Measured properties

W (ideally pure element, intrinsic part, 200 K) by measurement -> resistivity 3.22 μΩ cm
Sn (white, tetragonal, 273 K) by measurement -> resistivity 10.6 μΩ cm
Al (Fm-3m, fcc, 295 K) by measurement -> resistivity 2.76 μΩ cm
ScI2.17 (298 K) by measurement -> resistivity 1500 μΩ cm
Cu0.480Ni0.520 (50 wt% Cu, 350 K) by measurement -> resistivity 49.73 μΩ cm
Fe (vacuum-melted electrolytic iron) by measurement -> resistivity 10 μΩ cm
Ni3Al (293 K) by measurement -> resistivity 37.4 μΩ cm
Zr (P63/mmc, alpha, hcp) by measurement -> resistivity 41.4 μΩ cm
Mo2C by measurement -> resistivity 57 μΩ cm
Fe0.513Co0.487 (50 wt% Co) by measurement -> resistivity 7 μΩ cm
Ni (polycrystal, fcc, 99.97% min purity commercial nickel, 144 K) by measurement -> resistivity 2.33 μΩ cm
Li (Im-3m, bcc, ideal resistivity, impurity part subtracted, 273.15 K) by measurement -> resistivity 8.5 μΩ cm
Cu (conductivity, reference value at 0 C, 273 K) by measurement -> resistivity 1.58 μΩ cm
Cu (polycrystal, conductivity, 99.95% pure, annealed, 298 K) by measurement -> resistivity 1.72 μΩ cm
Cd (P63/mmc, hcp, along a) by measurement -> resistivity 6.87 μΩ cm
Mo (bulk metal) by measurement -> resistivity 5 μΩ cm